In the laboratory, SiO2 (quartz, adiabatic) shows an elastic constant C33 of 105.6 GPa.
In the laboratory, CaCO3 (R-3c, calcite) shows an elastic constant C33 of 79.7 GPa.
According to lab measurements, U (orthorhombic, 293 K) has an elastic constant C33 of 267.63 GPa.
In the laboratory, Lu (P63/mmc, hcp, 198 K) shows an elastic constant C33 of 81.83 GPa.
In the laboratory, CdS (hexagonal, adiabatic, 300 K) shows an elastic constant C33 of 93.97 GPa.
According to lab measurements, LiIO3 (α) has an elastic constant C33 of 55.9 GPa.
In the laboratory, Be (hexagonal, 293 K) shows an elastic constant C33 of 336.4 GPa.
In the laboratory, Mg (P63/mmc, Mg type (hcp)) shows an elastic constant C33 of 61.5 GPa.
In the laboratory, Mn2SiO4 (300 K) shows an elastic constant C33 of 206.7 GPa.
According to lab measurements, CdSe (hexagonal, 298 K) has an elastic constant C33 of 84.3 GPa.
In the laboratory, Al2O3 (R-3c, corundum, 900 K) shows an elastic constant C33 of 476 GPa.
In the laboratory, ZnS (P63mc, wurtzite) shows an elastic constant C33 of 140.8 GPa.
In the laboratory, KC24 (stage 2, 298 K) shows an elastic constant C33 of 37.5 GPa.
According to lab measurements, Be (hcp, 298 K) has an elastic constant C33 of 349 GPa.
According to lab measurements, Ho (P63/mmc, hcp, 300 K) has an elastic constant C33 of 77.6 GPa.
In the laboratory, Sc (P63/mmc, α, hcp, 300 K) shows an elastic constant C33 of 106.9 GPa.